Values from experiment

formula & method & formation enthalpy [kJ/mol] \\
\hline
SiC (β, cubic, 298 K) & experiment & -73.22 \\
NH4ClO4 (orthorhombic, 298 K) & experiment & -295 \\
IrO2 & experiment & -250 \\
B2O3 (298 K) & experiment & -1277 \\
CsBr (298 K) & experiment & -395 \\
Li2S (298 K) & experiment & -446 \\
C70 (fullerene-C70, 298 K) & experiment & 2555 \\
Na3PO4(H2O)12 (P-3c1, 298.15 K) & experiment & -5478 \\
CoO (298 K) & experiment & -239.49 \\
Ca2MgSi2O7 (akermanite, 298 K) & experiment & -3863 \\
K2PtCl6 (298 K) & experiment & -1238.5 \\
BaSiO3 & experiment & -1610 \\
YI3 (BiI3 type) & experiment & -599.5 \\
HgCl2 (298 K) & experiment & -223.4 \\
PuF3 (LaF3 type) & experiment & -1552 \\
P4O10 (relative to white P, 298 K) & experiment & -2984 \\
Mg(ClO4)2(H2O)2 (298 K) & experiment & -1218.2 \\
ZnS (hexagonal (β)) & experiment & -195 \\
SiC (β (fcc), 298 K) & experiment & -73.3 \\
Fe3O4 (α, 298 K) & experiment & -1117 \\
UO2Cl2 (orthorhombic, 298 K) & experiment & -1252 \\
K2CuCl4 (298.15 K) & experiment & -1104 \\
MgF2 (tetragonal) & experiment & -1124 \\
Cu2GeSe3 (298 K) & experiment & -173.9 \\
CaCr2O4 (298 K) & experiment & -1830 \\
Ca2SiO4 (β) & experiment & -2307.5 \\
CuO & experiment & -157.9 \\
Fe2SiO4 (Pnma, fayalite, 298 K) & experiment & -1479.3 \\
TiN (298 K) & experiment & -326 \\
AuF3 (298 K) & experiment & -365.4 \\
KF (298 K) & experiment & -567.3 \\
CdSb (298 K) & experiment & -14.4 \\